Laboratory data

AgNO3 | measured | refractive index 1.7
Ta2O5 (film, nominal rounded value) | measured | refractive index 2
FeO (at 589 nm, cubic, 298 K) | measured | refractive index 2.3
Nd0.05Gd0.95Al3(BO3)4 (at 436.8 nm, along c) | measured | refractive index 1.7
Fe6(OH)5(H2O)6(PO4)4 (C2/c, at 589 nm, beraunite, least principal value) | measured | refractive index 1.8
NaH2PO4(H2O)2 (at 589 nm, orthorhombic, single index listed) | measured | refractive index 1.5
Ca3Al2(SiO4)3 (Ia-3d, at 589 nm, grossular, nearly pure natural transparent green gem crystals) | measured | refractive index 1.7
Na3Fe(CN)6(H2O)2 (at 589 nm, greatest principal value) | measured | refractive index 1.6
Fe4(PO4)3(OH)3(H2O)12 (at 589 nm, cacoxenite, Trenic natural mineral, along c) | measured | refractive index 1.6
(NH4)3H6Al(MoO4)6(H2O)7 (at 589 nm, middle principal value) | measured | refractive index 1.7
Ca6Al2(SO4)3(OH)12(H2O)26 (P31c, at 589 nm, ettringite, in the basal plane) | measured | refractive index 1.5
CaAl12O19 (at 589 nm, hexagonal, very little SiO2, TiO2 and Fe2O3 impurity, in the basal plane) | measured | refractive index 1.8
NaScF4 (at 589 nm, hexagonal, in the basal plane) | measured | refractive index 1.4
Mn4SiO7 (at 589 nm, welinite, along c) | measured | refractive index 1.9
KOCN (I4/mcm, at 589 nm, tetragonal, along c) | measured | refractive index 1.4
V (at 4762 nm) | measured | refractive index 5.1
PbMoO4 | measured | refractive index 2.4
ZnSe (at 1060 nm) | measured | refractive index 2.5
InAs (at 248 nm) | measured | refractive index 1.5
CaCO3(H2O) (monohydrocalcite, in the basal plane) | measured | refractive index 1.6
FeSiO3 (at 589 nm, clinoferrosilite, synthetic, greatest principal value) | measured | refractive index 1.8
SiO2 (amorphous, film, evaporated optical coating) | measured | refractive index 1.4
Mn2SiO4 (at 589 nm, tephroite, greatest principal value) | measured | refractive index 1.8
Al2O3 (P-4m2, at 589 nm, δ (deltalumite), along c) | measured | refractive index 1.7
Na3MoCl6 (grain section value, greatest principal value) | measured | refractive index 1.7
ZnSe (at 2000 nm, 298 K) | measured | refractive index 2.4
Ge (film, evaporated film) | measured | refractive index 3.8
Mg2(B6O7(OH)6)2(H2O)9 (P21/c, at 589 nm, admontite, least principal value) | measured | refractive index 1.4
Mg7Fe2Si4O16F2 (at 589 nm, clinohumite, least principal value) | measured | refractive index 1.7
FeCO3 (at 589 nm, trigonal, in the basal plane) | measured | refractive index 1.9
BaAl2Si3O10(H2O)3 (P21212, at 589 nm, edingtonite, middle principal value) | measured | refractive index 1.6
Ta2O5 (film, over 0.4 to 1.1 um) | measured | refractive index 2.1